Experimental results

Hg (solid) | lab-measured | work function 4.49 eV
Re (polycrystal, from Saha-Langmuir slope above 2500 K) | lab-measured | work function 5.17 eV
TbB6 (thermionic constant term) | lab-measured | work function 3.26 eV
Pb | lab-measured | work function 3.94 eV
B (amorphous) | lab-measured | work function 4.45 eV
Al (average of reported values) | lab-measured | work function 4.2 eV
In (film, deposited at 77 K, annealed) | lab-measured | work function 4.08 eV
Ca (fcc) | lab-measured | work function 2.706 eV